[measured] Fe0.81Ga0.19 (polycrystal, A2, directionally grown rod, 240 mm/h, along rod axis, weak <001> texture, no prestress): saturation magnetostriction = 72 10⁻⁶
[measured] Fe (along [100], 298 K): saturation magnetostriction = 22.2 10⁻⁶
[measured] Ni77.1Mn22.7 (polycrystal, slowly cooled, ordered, 90 K): saturation magnetostriction = -0.5 10⁻⁶
[measured] Ni94.9Co1.0Si4.1 (polycrystal, 290 K): saturation magnetostriction = -15.5 10⁻⁶
[measured] FeCo (bcc, along [111], 298 K): saturation magnetostriction = 30 10⁻⁶
[measured] (CoO)0.41(Fe2O3)0.59 (polycrystal, 298 K): saturation magnetostriction = -90 10⁻⁶
[measured] Fe0.942Si0.058 (3 wt% Si, along [100]): saturation magnetostriction = 27 10⁻⁶
[measured] Ni (purity above 98%): saturation magnetostriction = -33 10⁻⁶
[measured] Fe3O4 (spinel, along [110]): saturation magnetostriction = 57 10⁻⁶
[measured] Fe3O4 (along [111], 298 K): saturation magnetostriction = 77.6 10⁻⁶
[measured] Co0.4Fe0.6 (along [100], 298 K): saturation magnetostriction = 146 10⁻⁶
[measured] Fe3O4 (along [111], 173 K): saturation magnetostriction = 71 10⁻⁶
[measured] Fe74Ru4Si6B16 (amorphous, melt-quenched ribbon, 298 K): saturation magnetostriction = 27.7 10⁻⁶
[measured] Co0.05Mn0.95Fe2O4 (along [100], 300 K): saturation magnetostriction = -27 10⁻⁶
[measured] Ni (maximum (saturation) value along field): saturation magnetostriction = -33 10⁻⁶